Laboratory data

SiC (300 K) was studied experimentally, and its thermal conductivity equals 450 W/(m K).
SiO2 (1273 K) was studied experimentally, and its thermal conductivity equals 2.01 W/(m K).
As measured, H2 (solid, para-hydrogen, at melting point, 13.803 K) is found to have a thermal conductivity of 0.9 W/(m K).
As measured, Re (173 K) is found to have a thermal conductivity of 53.12 W/(m K).
Pb0.999In0.001Te (polycrystal, n-type, spark plasma sintered, total, 300 K) was studied experimentally, and its thermal conductivity equals 2.2 W/(m K).
Be (1000 K) was studied experimentally, and its thermal conductivity equals 88.7 W/(m K).
As measured, TiN (Fm-3m, NaCl type) is found to have a thermal conductivity of 29.3 W/(m K).
As measured, Al2O3 (sapphire, approximate peak value, synthetic sapphire, 30 K) is found to have a thermal conductivity of 20000 W/(m K).
Gd (α (hcp), 298 K) was studied experimentally, and its thermal conductivity equals 10.5 W/(m K).
As measured, Mg2Al4Si5O18 (ceramic, cordierite, sample density 2.3 g/cm3, 773 K) is found to have a thermal conductivity of 2.3 W/(m K).
Tb3Ga5O12 (ceramic) was studied experimentally, and its thermal conductivity equals 5.5 W/(m K).
K (solid, below melting point) was studied experimentally, and its thermal conductivity equals 104 W/(m K).
As measured, Fe (α, 300 K) is found to have a thermal conductivity of 80 W/(m K).
Pb (293 K) was studied experimentally, and its thermal conductivity equals 34.774 W/(m K).
SnSe (polycrystal, total, 300 K) was studied experimentally, and its thermal conductivity equals 1 W/(m K).
As measured, Cu0.71Zn0.29 (373 K) is found to have a thermal conductivity of 103.8 W/(m K).
As measured, ThB4 (approximate, 1503 K) is found to have a thermal conductivity of 31 W/(m K).
Si (high purity, 100 K) was studied experimentally, and its thermal conductivity equals 913 W/(m K).
As measured, CaCl2(H2O)6 (solid phase) is found to have a thermal conductivity of 1.1 W/(m K).
V (1773 K) was studied experimentally, and its thermal conductivity equals 45.6 W/(m K).
As measured, Nb (annealed at 1200 C with Ti gettering, 4.2 K) is found to have a thermal conductivity of 30.5 W/(m K).
Y3Al5O12 (ceramic, 102 K) was studied experimentally, and its thermal conductivity equals 38 W/(m K).
Ge0.3Si0.7 (1.8e+20 carriers per cm³, p-type, B-doped, 1173 K) was studied experimentally, and its thermal conductivity equals 4.6 W/(m K).
Mg (P63/mmc, HCP, 298 K) was studied experimentally, and its thermal conductivity equals 160 W/(m K).